- FeOOH (lepidocrocite): unit cell (experimental) a = 3.88 Å, b = 12.54 Å, c = 3.07 Å